formula	refractive index (measured)
(UO3)2(V2O5)3(H2O)15 (at 589 nm, middle principal value)	1.879
BaNa2Al4Si4O16 (Ibam, at 589 nm, banalsite, least principal value)	1.5695